| composition | melting point [°C], measured |
|---|---|
| BaGa2Sb2 (orthorhombic, congruent) | 767 |
| PbBi4Te7 (trigonal, incongruent) | 583 |